Reported measurements

composition, source, formation enthalpy [kcal/mol]
"XeF4 (solid, 298 K)", measured, -60
AlAs, measured, -27
"ZnSe (stilleite, 298 K)", measured, -39.1
KMnO4, measured, -194.82